InAs by measurement -> refractive index 3.52